{"formula": "Y (α, for C, 1508 to 1733 K)", "source": "experimental", "diffusion prefactor D0 [cm²/s]": 0.2}
{"formula": "Al0.9785Zn0.0215 (polycrystal, for Zn, 613 to 893 K)", "source": "experimental", "diffusion prefactor D0 [cm²/s]": 0.22}
{"formula": "CdSe (condition labelled I, undefined, for Cd, 873 to 1173 K)", "source": "experimental", "diffusion prefactor D0 [cm²/s]": 0.063}
{"formula": "Ge (Fd-3m, diamond cubic, for P)", "source": "experimental", "diffusion prefactor D0 [cm²/s]": 2}
{"formula": "Hf (P63/mmc, α (hcp), for O)", "source": "experimental", "diffusion prefactor D0 [cm²/s]": 0.66}
{"formula": "RbCl (308 C to melting point, for Kr)", "source": "experimental", "diffusion prefactor D0 [cm²/s]": 0.0075}
{"formula": "Bi2Se3 (C33, for Cd, 573 to 673 K)", "source": "experimental", "diffusion prefactor D0 [cm²/s]": 0.0014}
{"formula": "Fe (Fm-3m, fcc, for Fe)", "source": "experimental", "diffusion prefactor D0 [cm²/s]": 1.5}
{"formula": "Fe (α, with ferromagnetic Q(1+0.133s^2), for Cr, 885 to 1174 K)", "source": "experimental", "diffusion prefactor D0 [cm²/s]": 37}
{"formula": "Ti (polycrystal, β, high-energy term of two-exponential fit, for Cu, 1233 to 1733 K)", "source": "experimental", "diffusion prefactor D0 [cm²/s]": 11}
{"formula": "Fe (α, Fe + 0.07% Si, for O, 973 to 1123 K)", "source": "experimental", "diffusion prefactor D0 [cm²/s]": 0.4}
{"formula": "Cr0.0635Ni0.9365 (polycrystal, for Cr, 1223 to 1523 K)", "source": "experimental", "diffusion prefactor D0 [cm²/s]": 0.01}
{"formula": "Si (intrinsic, singly negative vacancy term, for Bi)", "source": "experimental", "diffusion prefactor D0 [cm²/s]": 396}
{"formula": "PbSiO3 (just below melting point, for Pb)", "source": "experimental", "diffusion prefactor D0 [cm²/s]": 85}
{"formula": "CdTe (for Au)", "source": "experimental", "diffusion prefactor D0 [cm²/s]": 67}
{"formula": "Ge (for P, 773 to 973 K)", "source": "experimental", "diffusion prefactor D0 [cm²/s]": 2.5}